{"formula": "SiC (P63mc, 6H, donor, k1 site, for N)", "source": "lab-measured", "defect level below the conduction band [meV]": 135}
{"formula": "InP (film, Fe2+/Fe3+ transition, trap E1 ascribed to iron, OMVPE and VPE, undoped n-type, for Fe)", "source": "lab-measured", "defect level below the conduction band [meV]": 600}
{"formula": "SiC (P63mc, 6H, donor, cubic sites, for N)", "source": "lab-measured", "defect level below the conduction band [meV]": 140}
{"formula": "ZnO (donor, muonium as hydrogen analogue, for Mu)", "source": "lab-measured", "defect level below the conduction band [meV]": 60}
{"formula": "GaAs (for Se)", "source": "lab-measured", "defect level below the conduction band [meV]": 5.89}
{"formula": "Cd0.85Mn0.15Te (film, donor, x and value approximate, for In)", "source": "lab-measured", "defect level below the conduction band [meV]": 130}
{"formula": "Si (double donor, neutral Se0 (0/+), isolated Se, B-center, for Se)", "source": "lab-measured", "defect level below the conduction band [meV]": 306.6}
{"formula": "Ga2O3 (β, donor, activation energy, for Sn)", "source": "lab-measured", "defect level below the conduction band [meV]": 10}
{"formula": "ZnO (deep donor, for O antisite on Zn site)", "source": "lab-measured", "defect level below the conduction band [meV]": 340}
{"formula": "Si (shallow donor, proton-bombarded, annealed at about 300 C, attributed to atomic hydrogen, for H)", "source": "lab-measured", "defect level below the conduction band [meV]": 26}
{"formula": "Si (donor, thermal ionisation energy, for Se)", "source": "lab-measured", "defect level below the conduction band [meV]": 300}
{"formula": "Ge (donor ionization energy, for Sb)", "source": "lab-measured", "defect level below the conduction band [meV]": 9.7}
{"formula": "ZnO (donor, ionization energy, for H)", "source": "lab-measured", "defect level below the conduction band [meV]": 25}
{"formula": "Ge (donor, ground state 1S (lowest valley-orbit level), for As)", "source": "lab-measured", "defect level below the conduction band [meV]": 14.17}
{"formula": "SiC (P63mc, 6H, donor, h site (C site), for N)", "source": "lab-measured", "defect level below the conduction band [meV]": 81}
{"formula": "SiC (P63mc, 6H, donor, shallowest nitrogen level, for N, 9 K)", "source": "lab-measured", "defect level below the conduction band [meV]": 77}
{"formula": "CdTe (donor, Br on Te site, halogen-compensated semi-insulating, for Br)", "source": "lab-measured", "defect level below the conduction band [meV]": 25}
{"formula": "Si (donor, ground-state ionization energy, for Bi)", "source": "lab-measured", "defect level below the conduction band [meV]": 69}
{"formula": "SiC (6H, donor, quasicubic (k2) C site, thermal ionization, for N)", "source": "lab-measured", "defect level below the conduction band [meV]": 142.4}
{"formula": "SiC (film, 4H, donor, deeper N level, extrapolated to zero doping, for N)", "source": "lab-measured", "defect level below the conduction band [meV]": 123.7}
{"formula": "CdS (donor, Cd site, for In)", "source": "lab-measured", "defect level below the conduction band [meV]": 33.8}
{"formula": "Si (double donor, shallow level, formed by 40 h at 600 C, for oxygen-related donor)", "source": "lab-measured", "defect level below the conduction band [meV]": 18}
{"formula": "SiC (P63mc, 6H, donor, cubic sites, N_D 3.2e18 cm-3, for N)", "source": "lab-measured", "defect level below the conduction band [meV]": 112}
{"formula": "Al0.85Ga0.15As (donor, approximate, from donor-acceptor pair band, for Si, 4.2 K)", "source": "lab-measured", "defect level below the conduction band [meV]": 65}
{"formula": "Si (donor, excited state 2p±, for P)", "source": "lab-measured", "defect level below the conduction band [meV]": 6.4}
{"formula": "GaAs (donor, V site, for Te)", "source": "lab-measured", "defect level below the conduction band [meV]": 5.786}
{"formula": "SiC (6H, donor, C site, probably hexagonal, for N)", "source": "lab-measured", "defect level below the conduction band [meV]": 85}
{"formula": "Si (donor, ground-state ionization energy, for P)", "source": "lab-measured", "defect level below the conduction band [meV]": 45}
{"formula": "Ge (donor, one of several oxygen levels, for O)", "source": "lab-measured", "defect level below the conduction band [meV]": 200}
{"formula": "Ga2O3 (film, 1.2e+18 carriers per cm³, β, donor, thermal activation energy, falls with doping, for Si)", "source": "lab-measured", "defect level below the conduction band [meV]": 16.7}
{"formula": "Si (donor, approximate, for Bi)", "source": "lab-measured", "defect level below the conduction band [meV]": 70}
{"formula": "SiC (P63mc, 4H, donor, deeper site, for N)", "source": "lab-measured", "defect level below the conduction band [meV]": 100}